Values from experiment

## Fe (α, bcc, minimum over crystal directions)
Experimental results
Young's modulus: 125 GPa

## Ba3(B3O6)2 (R3, β)
Experimental results
Young's modulus: 30 GPa

## In (in tension, 293 K)
Experimental results
Young's modulus: 12.74 GPa

## Tc (P63/mmc, polycrystal, hcp, 298 K)
Experimental results
Young's modulus: 322 GPa

## Au (fcc, as cast)
Experimental results
Young's modulus: 74.14 GPa

## Fe (bcc)
Experimental results
Young's modulus: 197 GPa

## Al (99.950% pure)
Experimental results
Young's modulus: 69 GPa

## Fe (Im-3m, polycrystal, bcc, average, 298 K)
Experimental results
Young's modulus: 197 GPa